Nd0.9Pr0.1CrO3 (Pnma, polycrystal, orthorhombic perovskite, Cr sublattice ordering) | measured | Néel temperature 226.7 K
CaFe2As2 (orthorhombic, approximate, coincides with tetragonal-orthorhombic transition) | measured | Néel temperature 170 K